Laboratory data

AgCl (298 K) | measured | static permittivity 11.15
TiO2 (film, lossy film, loss factor 0.6) | measured | static permittivity 50
Ba3ZnTa2O9 (ceramic, perovskite, microwave frequency, sintered at 1500 C) | measured | static permittivity 29
BaTiO3 (ceramic, poled ceramic, constant stress (unclamped), in the basal plane) | measured | static permittivity 1450
Al2O3 (sapphire, approximate, at RF) | measured | static permittivity 10
SrTiO3 (bulk, paraelectric) | measured | static permittivity 320
ZrSiO4 | measured | static permittivity 13
Sr0.6Ba0.4Nb2O6 (P4bm, tetragonal tungsten bronze, along a) | measured | static permittivity 470
Se (red monoclinic, 276 K) | measured | static permittivity 7.39
Ca0.85Nd0.1(Mg0.3333Nb0.6667)0.5Ti0.5O3 (ceramic, orthorhombic perovskite, microwave frequency) | measured | static permittivity 54
TiO2 (P42/mnm, ceramic, rutile, at 1 MHz, capacitor ceramic with this main component, 293 K) | measured | static permittivity 80
PbCO3 (cerussite, along c) | measured | static permittivity 25.4